Experimental results

compound, source, density [g/cm³]
GaS (hexagonal (lamellar)), experimental, 3.9
K2Si2O5, experimental, 2.5
"Fe3Al2Si3O12 (Ia-3d, almandine garnet, from unit cell)", experimental, 4.3
BN (293 K), experimental, 2.2
"NH4Cl (solid, 291 K)", experimental, 1.6
"Gd (hcp, 293 K)", experimental, 7.9
Co (initial density of shock-test samples), experimental, 8.8
"ThTi2O6 (synthetic, calcined hydroxides)", experimental, 6.1
"FeCr2O4 (Fd-3m, chromite, spinel)", experimental, 5.1
"LiFeSnO4 (P63mc, powder, hexagonal, Li1.6Zn1.6Sn2.8O8 type, low-temperature form)", experimental, 5.3
Ca3Fe2Si3O12 (andradite), experimental, 3.9
"Mn10Sb2As2Si2O24 (Cc, parwelite, directly measured, mineral sample)", experimental, 4.6